composition, source, saturation moment per atom [μB]
FeCo (nearly complete atomic order), experimental, 2.4
"MgFe2O4 (Fd-3m, inverse spinel)", experimental, 0.171
"MnP (saturation moment; zero-field state is helical below 47 K, 0 K)", experimental, 0.65
"NiMnSb (F-43m, C1b)", experimental, 1.3
"CrTe (P63/mmc, B8_1 (NiAs type), given as 2S)", experimental, 1.4
"Fe2O3 (powder, maghemite)", experimental, 0.472
Fe0.74Al0.26 (extrapolated to 0 K), experimental, 1.4
"CoPt (disordered, extrapolated to 0 K, 0 K)", experimental, 1.06
"TbFe0.4Mn1.6 (Fd-3m, powder, C15 (MgCu2 type), 4.2 K)", experimental, 2.19
"YCo5 (P6/mmm, CaCu5 type, 1.4 K)", experimental, 1.37
La(Ni0.95Al0.05)13, experimental, 0.221
"Er0.75Tb0.25 (c-axis ferromagnetic component of conical structure, along c, 4.2 K)", experimental, 6.7
"BaFe11.5Sb0.5O19 (P63/mmc, polycrystal, magnetoplumbite (M type), oriented polycrystal, along the orientation direction, 0 K)", experimental, 0.438
"YCo10V2 (I4/mmm, ThMn12 type, average per 3d transition metal atom)", experimental, 0.54
CrO2 (zero-temperature moment), experimental, 0.667
"Co (P63/mmc, hcp α, low-temperature saturation, along c)", experimental, 1.729